Fe (pure, annealed, typical value) | experimental | resistivity 9.7 μΩ cm
Ta (Im-3m, bcc, 2000 K) | experimental | resistivity 79 μΩ cm
V3Si (film, 293 K) | experimental | resistivity 65 μΩ cm
Ga (printed as conductivity, 298 K) | experimental | resistivity 15 μΩ cm
Cu0.140Ni0.860 (15 wt% Cu, 100 K) | experimental | resistivity 13 μΩ cm
Re (ideal, residual resistivity subtracted, 295 K) | experimental | resistivity 19 μΩ cm
Cu (annealed, adopted IACS standard value, 293 K) | experimental | resistivity 1.7 μΩ cm
Cd (300 K) | experimental | resistivity 6.9 μΩ cm